composition	elastic constant C12 (measured) [GPa]
InSb (adiabatic, 298 K)	37
Fe (cubic, 298 K)	141
Pb0.939Tl0.061 (296 K)	42
NiZr2 (293 K)	128
MgAl2O4 (Fd-3m, spinel, adiabatic, synthetic crystal, 298 K)	155
GaP (298 K)	62
Fe	133
ZnO (P63mc, wurtzite)	118
Al2O3	164
UO2 (298 K)	119
Ni3Al	149
BeO (hexagonal)	126
Fe (Im-3m, α, bcc, 300 K)	135
CsBr (80 K)	10
MgAl2O4 (Fd-3m, spinel, 298 K)	154
CoO (296 K)	144
W (bcc)	203
KF (Fm-3m, NaCl type, adiabatic, 300 K)	16
SiC (hexagonal)	100
H2O (ice, 257 K)	7.1
HgIn2Te4 (I-42m, defect stannite)	25
Ni (adiabatic, 293 K)	152
Au (gold, 298 K)	162
C (Fd-3m, diamond, 296 K)	127